Reported measurements

In the laboratory, Al (Fm-3m, fcc) shows a vacancy migration energy of 0.65 eV.
According to lab measurements, LiCl (cation vacancy, migration enthalpy, for Li) has a vacancy migration energy of 0.39 eV.
In the laboratory, Cu (Fm-3m, fcc) shows a vacancy migration energy of 0.7 eV.
According to lab measurements, Cu (single vacancy, approximate) has a vacancy migration energy of 0.68 eV.
In the laboratory, Au (single vacancy, low vacancy concentration, 423 K) shows a vacancy migration energy of 0.94 eV.
In the laboratory, Mo (bcc) shows a vacancy migration energy of 1.7 eV.
According to lab measurements, SrF2 (free vacancy, for F) has a vacancy migration energy of 0.7 eV.
In the laboratory, RbI (for I) shows a vacancy migration energy of 1.6 eV.